Values from experiment

| compound | saturation moment per atom [μB], experimental |
|---|---|
| CeFe10SiC0.5 (spontaneous magnetization at 300 K, 300 K) | 0.52 |
| DyCo4B | 0.983 |
| TmFe10Cr2 (I4/mmm, ThMn12 type, 77 K) | 0.777 |
| Fe (bcc, from saturation magnetisation) | 2.22 |
| Sc2CoIr5B2 (approximate) | 0.12 |
| Gd3Fe5O11.4F0.6 (Ia-3d, garnet, extrapolated to 0 K, 0 K) | 0.85 |
| Fe0.977Sn0.023 | 2.18 |
| Fe3Al0.5Si0.5 (spontaneous magnetisation at 300 K, 300 K) | 1.18 |
| Co2FeAl (low temperature compared to Tc) | 1.32 |
| Sr2FeMoO6 (B-site ordered double perovskite, best B-site ordered samples) | 0.38 |
| Mg1.3Fe1.4Ti0.3O4 (Fd-3m, polycrystal, spinel, slowly cooled from 1200 C) | 0.137 |
| Gd3Fe5O12 (Ia-3d, garnet) | 0.75 |
| Nd(Co0.67Fe0.33)9Si2 (I41/amd) | 1.224 |
| Ni0.932Si0.068 (extrapolated to 0 K) | 0.36 |
| Pd0.999Fe0.001 (approximate giant moment per Fe, dopant plus polarised host) | 0.012 |
| CoFe2O4 (Fd-3m, spinel, 0 K) | 0.529 |